Reported measurements

K2SO4 | experimental | heat of fusion 33.89 kJ/mol
Be | experimental | heat of fusion 7.95 kJ/mol
CdSe (given as heat of crystallization) | experimental | heat of fusion 45 kJ/mol
AuZn | experimental | heat of fusion 25.2 kJ/mol
V (Im-3m, bcc) | experimental | heat of fusion 20.93 kJ/mol
B2O3 | experimental | heat of fusion 24.5 kJ/mol
K | experimental | heat of fusion 2.385 kJ/mol
K2CO3 | experimental | heat of fusion 28 kJ/mol
AgCl | experimental | heat of fusion 13.1 kJ/mol
RbOH | experimental | heat of fusion 8.871 kJ/mol
Sc | experimental | heat of fusion 14 kJ/mol
MoO3 | experimental | heat of fusion 48.7 kJ/mol
AlCl3 (at triple point, 1625 mm Hg) | experimental | heat of fusion 35.4 kJ/mol
Mg (P63/mmc, hcp) | experimental | heat of fusion 8.792 kJ/mol
Mn2SiO4 | experimental | heat of fusion 89.6 kJ/mol
Ba(OH)2 (α) | experimental | heat of fusion 16.73 kJ/mol